Measured properties

Be (at 6.7 nm) was studied experimentally, and its extinction coefficient equals 0.0029.

As measured, SiO (film, at 550 nm, indicative, varies with preparation) is found to have an extinction coefficient of 0.025.

As measured, La2O3 (film, at 500 nm, 1420 A thick film) is found to have an extinction coefficient of 0.03.

Sn (at 630 nm) was studied experimentally, and its extinction coefficient equals 5.5.

As measured, Mo (at 488 nm) is found to have an extinction coefficient of 3.7.

As measured, Al2O3 (at 58.4 nm) is found to have an extinction coefficient of 0.56.

As measured, Pd (film, at 435.8 nm, evaporated) is found to have an extinction coefficient of 2.4.

As measured, Sn (Fd-3m, at 1000 nm, gray) is found to have an extinction coefficient of 1.6.

As measured, Pt (red light) is found to have an extinction coefficient of 4.5.

Si (amorphous, film, at 2700 nm) was studied experimentally, and its extinction coefficient equals 0.00017.

As measured, SiC (at 200 nm, in the basal plane) is found to have an extinction coefficient of 1.1.

Rh (at 660 nm) was studied experimentally, and its extinction coefficient equals 5.3.